{"formula": "C (Fd-3m, diamond)", "source": "measured", "density [g/cm³]": 3.521}
{"formula": "C (graphite, theoretically dense)", "source": "measured", "density [g/cm³]": 2.2}
{"formula": "PuNi3 (R-3m, PuNi3 type, rhombohedral)", "source": "measured", "density [g/cm³]": 11.8}
{"formula": "CdIn2S4", "source": "measured", "density [g/cm³]": 5}
{"formula": "Sn (Fd-3m, α, diamond)", "source": "measured", "density [g/cm³]": 5.76}
{"formula": "Al8Cr5 (R3m, γ, quenched from 1215 C)", "source": "measured", "density [g/cm³]": 4.22}
{"formula": "MgI2 (observed density)", "source": "measured", "density [g/cm³]": 4.43}
{"formula": "TeF6 (cubic, 233 K)", "source": "measured", "density [g/cm³]": 3.16}
{"formula": "BaMnSnS4 (orthorhombic, directly measured density)", "source": "measured", "density [g/cm³]": 3.74}
{"formula": "S (S6 (cyclic S6 allotrope))", "source": "measured", "density [g/cm³]": 2.2}
{"formula": "ZnO (P63mc, wurtzite, X-ray density, 298 K)", "source": "measured", "density [g/cm³]": 5.674}
{"formula": "RbBr (Fm-3m, powder, NaCl type, 300 K)", "source": "measured", "density [g/cm³]": 3.357}